{"formula": "EuO (Fm-3m, B1 (NaCl), 0 K)", "source": "experimental", "saturation magnetisation [T]": 2.38}
{"formula": "Mn0.48Zn0.52Fe2O4 (ceramic, saturation induction, sintered density 4.9 g/cm3)", "source": "experimental", "saturation magnetisation [T]": 0.33}
{"formula": "Fe0.737Si0.166Al0.097 (along [110])", "source": "experimental", "saturation magnetisation [T]": 1.1}
{"formula": "Sr0.7La0.3Fe11.7Co0.3O19 (magnetoplumbite)", "source": "experimental", "saturation magnetisation [T]": 0.47}
{"formula": "CuFe2O4 (polycrystal, 473 K)", "source": "experimental", "saturation magnetisation [T]": 0.207}
{"formula": "Y1.03Gd1.29Yb0.68Fe4.3Al0.7O12 (film)", "source": "experimental", "saturation magnetisation [T]": 0.0175}
{"formula": "Y3Fe5O12 (Ia-3d, film, garnet, 22.3 nm thick, sputtered at 25 mTorr Ar, annealed)", "source": "experimental", "saturation magnetisation [T]": 0.177}
{"formula": "Gd2.8Ce0.2Fe5O12 (Ia-3d, garnet)", "source": "experimental", "saturation magnetisation [T]": 0.02}
{"formula": "Fe0.65Co0.35 (cubic, 298 K)", "source": "experimental", "saturation magnetisation [T]": 2.45}
{"formula": "Ni0.8095Fe0.1595Mo0.0310", "source": "experimental", "saturation magnetisation [T]": 0.78}
{"formula": "BaNi2Fe16O27 (W-type, 298 K)", "source": "experimental", "saturation magnetisation [T]": 0.4145}
{"formula": "Y2.5Gd0.5Fe4GaO12 (film, garnet, LPE film on GGG, nominal composition, 288 K)", "source": "experimental", "saturation magnetisation [T]": 0.0201}
{"formula": "Fe0.5Co0.5 (saturation flux density, 300 K)", "source": "experimental", "saturation magnetisation [T]": 2.45}
{"formula": "Ni0.799Fe0.170Mo0.031 (79 wt% Ni, 5 wt% Mo supermalloy)", "source": "experimental", "saturation magnetisation [T]": 0.79}
{"formula": "Y1.0Gd1.0Er1.0Fe4.4Al0.1Ga0.5O12 (film, garnet, LPE film on {111} garnet substrate, 298 K)", "source": "experimental", "saturation magnetisation [T]": 0.0106}
{"formula": "Co (hcp, 0 K)", "source": "experimental", "saturation magnetisation [T]": 1.76}